Laboratory data

MgAl2O4 (spinel, 273 to 973 K) by measurement -> linear thermal expansion coefficient 8.4 10⁻⁶/K